According to lab measurements, BeO (ceramic, sample density 2.8 g/cm3, 373 K) has a thermal conductivity of 210 W/(m K).
According to lab measurements, BeO (1573 K) has a thermal conductivity of 15.9 W/(m K).
According to lab measurements, YBa2Cu3O7 (in the basal plane, 300 K) has a thermal conductivity of 12 W/(m K).
In the laboratory, SrMoO4 (along c, 300 K) shows a thermal conductivity of 4.2 W/(m K).
According to lab measurements, NaCl (Fm-3m, rock salt, 273 K) has a thermal conductivity of 7 W/(m K).
In the laboratory, NbC (fcc) shows a thermal conductivity of 30 W/(m K).
In the laboratory, ZnSb (thermoelectric material) shows a thermal conductivity of 1.6 W/(m K).
In the laboratory, Bi2S3 (polycrystal, 3.5e+19 carriers per cm³, lattice part, doped with 1.0 mol% PbBr2, 298 K) shows a thermal conductivity of 0.834 W/(m K).